When Sr3GdRhO6 (R-3c, powder, K4CdCl6 type) is measured, the unit cell is a = 9.784 Å, c = 11.42 Å.

When Cu2Cd (P63/mmc, MgNi2 type) is measured, the unit cell is a = 5 Å, c = 16.17 Å.

Researchers measured Mn0.78Fe2.22O4 (Fd-3m, spinel, quenched after annealing at 1210 °C, 298 K) and found that its unit cell is a = 8.488 Å.

Researchers measured Y3Al5O12 (Ia-3d, garnet, Ce-doped commercial phosphor SDL 4000) and found that its unit cell is a = 12.01 Å.